{"formula": "Fe0.982V0.018 (polycrystal, for Fe, 1173 to 1773 K)", "source": "experimental", "diffusion prefactor D0 [cm²/s]": 1.4}
{"formula": "SnZn2O4 (spinel, for Zn)", "source": "experimental", "diffusion prefactor D0 [cm²/s]": 37}
{"formula": "Cu (for Al)", "source": "experimental", "diffusion prefactor D0 [cm²/s]": 0.38}
{"formula": "Si (intrinsic, for O)", "source": "experimental", "diffusion prefactor D0 [cm²/s]": 0.07}